{"formula": "P (white, relative to red phosphorus, 298 K)", "source": "measured", "formation enthalpy [kJ/mol]": 18}
{"formula": "K2PtCl6 (298 K)", "source": "measured", "formation enthalpy [kJ/mol]": -1230}